Laboratory data

compound, source, Poisson's ratio
"As2S3 (amorphous, glass)", lab-measured, 0.296
"Ta (Im-3m, bcc, 298 K)", lab-measured, 0.342